TlBr has a gap of 2.68 eV. Tl₄SiS₄ is characterized by a gap of about 2.2 eV.